Table 3. Gap of some solids
Material	E_g (eV)
Cu₂BaGeS₄	2.49
Ba₂Mo₁₅Se₁₉	0